As measured, GaAs (F-43m, zincblende, donor, Ga site, 1s ground state, for Si) is found to have a defect level below the conduction band of 5.84 meV.

As measured, Ge (single donor, for Li, 4 K) is found to have a defect level below the conduction band of 10.02 meV.

SiC (P63mc, 6H, donor, cubic sites, two levels unresolved, for N, Hall) was studied experimentally, and its defect level below the conduction band equals 125 meV.

As measured, SiC (P63mc, 6H, donor, hexagonal (h) carbon site, for N) is found to have a defect level below the conduction band of 81 meV.

As measured, ZnSe (F-43m, zincblende, donor, Se site, 1s ground state, for Cl) is found to have a defect level below the conduction band of 26.9 meV.

As measured, CdS (donor, for Li) is found to have a defect level below the conduction band of 28.6 meV.

C (diamond, donor, for P) was studied experimentally, and its defect level below the conduction band equals 590 meV.

As measured, Ge (double donor, neutral state D0 (0/+), substitutional, for Te) is found to have a defect level below the conduction band of 93 meV.